As measured, AuSe (β) is found to have a unit cell of a = 8.355 Å, b = 3.663 Å, c = 6.262 Å.
As measured, K7MnV13O38(H2O)18 (I4/mmm) is found to have a unit cell of a = 11.366 Å, c = 19.638 Å.
HfP2O7 (K6_1 type, cubic) was studied experimentally, and its unit cell equals a = 8.2 Å.
As measured, Ca10.5(P0.6V0.4O4)7 (R3c, powder, whitlockite-type) is found to have a unit cell of a = 10.525 Å, c = 37.449 Å.
FeSi2 (P4/mmm, α) was studied experimentally, and its unit cell equals a = 2.696 Å, c = 5.154 Å.
Mo0.72N0.28 (β, face-centered tetragonal, pseudocell, c doubled in the proposed superstructure) was studied experimentally, and its unit cell equals c = 4.016 Å.
As measured, PrFeO3 (ceramic, orthorhombic perovskite, Pbnm setting) is found to have a unit cell of a = 5.48 Å, b = 5.58 Å, c = 7.79 Å.
As measured, Sr4Ti3O10 is found to have a unit cell of a = 3.9 Å, c = 28.1 Å.
As measured, Fe7W6 (μ) is found to have a unit cell of a = 4.755 Å, c = 25.83 Å.
As measured, GeMg2O4 (Fd-3m, spinel) is found to have a unit cell of a = 8.225 Å.
As measured, Xe (Fm-3m, fcc, 88 K) is found to have a unit cell of a = 6.2 Å.
Nb0.77Al0.23 (Pm-3n, A15, arc-melted) was studied experimentally, and its unit cell equals a = 5.187 Å.
Ni5P4 (P63mc, Ni5P4 type, annealed at 850 C) was studied experimentally, and its unit cell equals a = 6.801 Å, c = 11.006 Å.
UV2Al21 was studied experimentally, and its unit cell equals a = 10.24 Å, c = 14.482 Å.
As measured, La4Ti3O12 (R-3, 12R) is found to have a unit cell of a = 5.551 Å, c = 26.178 Å.
As measured, Al2O3 (R-3c, powder, corundum) is found to have a unit cell of a = 4.756 Å.
LaFe4As12 (Im-3, skutterudite) was studied experimentally, and its unit cell equals a = 8.327 Å.
LaNi5H0.13 (P6/mmm) was studied experimentally, and its unit cell equals a = 5.025 Å, c = 3.988 Å.
CrN0.38 (ε-Cr2N, hcp Cr with ordered N, N-poor phase boundary, superstructure cell) was studied experimentally, and its unit cell equals a = 4.76 Å, c = 4.438 Å.
As measured, PbFe12O19 (P63/mmc, magnetoplumbite, along c, 298 K) is found to have a unit cell of c = 23.02 Å.
As measured, Pr(OH)2Cl (1s monoclinic) is found to have a unit cell of c = 6.82 Å.
As measured, MoTe2 (2H) is found to have a unit cell of a = 3.53 Å, c = 13.96 Å.
Ga9S8Cl11 (monoclinic) was studied experimentally, and its unit cell equals a = 17.74 Å, b = 58.9 Å, c = 18.92 Å.
As measured, Li2HfTeO6 (R3) is found to have a unit cell of a = 5.164 Å, c = 13.782 Å.
As measured, Cu0.5Fe1.5SnS4 (Fd-3m, spinel) is found to have a unit cell of a = 10.33 Å.
Mg1.5Li0.5SnO3.5F0.5 (Fd-3m, spinel) was studied experimentally, and its unit cell equals a = 8.652 Å.
As measured, Ag2MnSnS4 (monoclinic) is found to have a unit cell of a = 6.696 Å.
As measured, ZnLa6Ge2S14 (hexagonal) is found to have a unit cell of c = 5.83 Å.
As measured, Na2S (Fm-3m, fluorite) is found to have a unit cell of a = 6.53 Å.
As measured, PbTi3O7 (monoclinic) is found to have a unit cell of a = 10.732 Å, b = 3.812 Å, c = 6.578 Å.
As measured, Nd6CdGe2S14 (rhombohedral) is found to have a unit cell of c = 5.696 Å.
(UO2)(OH)2 (α) was studied experimentally, and its unit cell equals a = 4.242 Å, b = 10.302 Å, c = 6.868 Å.